Reported measurements

composition, source, ferroelectric Curie temperature [°C]
SbSI, measured, 19.2